| composition | saturation magnetisation [T], experimental |
|---|---|
| Y3Fe5O12 (garnet, nominal value) | 0.175 |
| Mn4N (film, epitaxial (100) film on MgO(001), c/a 0.99) | 0.197 |
| Fe3B | 1.7 |
| Fe23B6 (Fm-3m, Cr23C6 type, 298 K) | 1.7 |
| Ni0.7Fe0.3 | 1.29 |
| Gd2LuFe4.4Al0.6O12 (film) | 0.0189 |
| La0.75Ca0.25MnO3 (orthorhombic) | 0.6364 |
| Gd0.15Co0.85 (amorphous, film, evaporated film, 298 K) | 0.243 |
| CoPt (bulk, 0 K) | 1 |
| Eu2ErFe4.3Ga0.7O12 | 0.0247 |
| Fe (bcc, 0 K) | 2.14 |
| Fe (pure iron, extrapolated from 150-845 Oe) | 2.11 |
| MnBi (quenched high-temperature phase, disordered NiAs type, 298 K) | 0.553 |
| Y0.3Gd0.9Tm1.8Fe4.25Ga0.75O12 (Ia-3d, film, garnet, 298 K) | 0.0157 |
| Ni0.2Mg0.8Fe2O4 (Fd-3m, ceramic, spinel, slowly cooled (annealed), extrapolated to 0 K, 0 K) | 0.17 |
| Ba3Co1.5Fe24.5O41 (431 K) | 0.276 |
| MnFe2O4 (jacobsite) | 0.513 |
| Fe (polycrystal, hot repressed atomized iron, corrected for 2.5% porosity) | 2.15 |
| Fe (purified, 0.05% impurity) | 2.158 |
| Mn4N (298 K) | 0.23 |
| FeF3 (300 K) | 0.004 |
| Pr2Fe14B (tetragonal R2Fe14B, 293 K) | 1.56 |
| Sm1.2Lu1.8Fe5O12 (Ia-3d, film, garnet, 4piMs of bubble material) | 0.175 |
| Fe82Mn2B16 (amorphous, spontaneous polarisation, metallic glass, 298 K) | 1.3 |
| HoFeO3 (orthoferrite (perovskite), weak net moment of canted antiferromagnet, 298 K) | 0.00917 |
| Ni0.5Fe0.5 (nominal 50%Ni-50%Fe alloy) | 1.5 |
| Ni49.0Mn30.9Ga20.1 (NM martensite) | 0.451 |
| Fe79.4Ga20.6 (water-quenched, 298 K) | 1.53 |
| Y2.6Sm0.4Ga1.2Fe3.8O12 (Ia-3d, garnet) | 0.0199 |
| Ni | 0.616 |
| Bi0.2Ca2.8Fe3.5V1.4Sc0.1O12 (garnet, 293 K) | 0.047 |
| Fe3O4 (spinel) | 0.65 |